## Ca
Experimental results
pressure derivative of the bulk modulus: 2.5

## BaTe
Experimental results
pressure derivative of the bulk modulus: 7.4

## TeO2 (powder, paratellurite (tetragonal))
Experimental results
pressure derivative of the bulk modulus: 5.8

## Fe (P63/mmc, hcp, high-pressure phase, extrapolated to zero pressure, 300 K)
Experimental results
pressure derivative of the bulk modulus: 5.19

## (Fe0.85Mn0.15)3Al2Si3O12 (Ia-3d, garnet, of the isothermal modulus, 298 K)
Experimental results
pressure derivative of the bulk modulus: 4.6

## Fe2N (Pbcn, ζ)
Experimental results
pressure derivative of the bulk modulus: 5.24

## CaSnO3
Experimental results
pressure derivative of the bulk modulus: 5.6

## SnI4 (isothermal, 298 K)
Experimental results
pressure derivative of the bulk modulus: 5.8

## MgO (adiabatic)
Experimental results
pressure derivative of the bulk modulus: 3.85

## Cu2O (Cu2O type, adiabatic bulk modulus)
Experimental results
pressure derivative of the bulk modulus: 4.46

## Si (Fd-3m, diamond)
Experimental results
pressure derivative of the bulk modulus: 4.7

## CaF2
Experimental results
pressure derivative of the bulk modulus: 5.07